composition	saturation moment per atom (measured) [μB]
EuO (Fm-3m, NaCl type)	3.47
SmFeSi (P4/nmm, PbFCl type)	0.1
Fe (α)	2.218
Mn2TiO4 (Fd-3m, spinel, saturation, 4.2 K)	0.071
Cu0.5Fe0.5Cr2S4 (Fd-3m, polycrystal, spinel, 0 K)	0.414
Co (extrapolated to 0 K, 0 K)	1.72
Nd3Fe24.5Cr4.5 (C2/m, powder, 4.2 K)	1.56
Fe80B20 (amorphous, film, average moment per Fe atom)	1.52
Co (from saturation magnetisation at 0 K, 0 K)	1.72
CrO2 (approximate)	0.67
Fe (Im-3m, bcc, 0 K)	2.22
ErOs2 (P63/mmc, C14)	1.77
Fe	2.219
Dy0.6Er0.4Al2 (4.2 K)	2.77
LaCoO3 (film, perovskite, pseudocubic, per Co, at 25 kOe in plane; epitaxial film, tensile-strained on SrTiO3/Si(100), 10 K)	0.7
YCo5 (average per Co atom)	1.38
Fe (Im-3m, film, bcc, 5.7 monolayers on Ag(001), Pd/Au capped, 4 K)	2.6
MnFeGaO4 (spinel, slowly cooled)	0.0786
GdNi5 (P6/mmm, CaCu5 type, 1.4 K)	1.02
Ni0.937Ta0.063 (extrapolated to 0 K)	0.28
FeCr2O4 (spinel)	0.12
Co2FeSi (Fm-3m, L2_1, 298 K)	1.373
Co (from saturation magnetisation)	1.74
Tb (ground state)	9.34
Co (Fm-3m, fcc, extrapolated from measurements above the hcp-fcc transformation)	1.751
Lu2Fe17 (mean moment per Fe atom)	1.92
Mn3.429Cr0.571N0.85725 (powder, perovskite type)	0.126
Fe1.6Ga1.4O4 (spinel, slowly cooled)	0.534
FeCo (nearly complete atomic order)	2.4
BaZn2Fe16O27 (W-type hexaferrite, 0 K)	0.761
Zn0.65Ge0.35Co0.7Mn1.3O4 (spinel)	0.014
RhMn0.8Bi0.2	1.75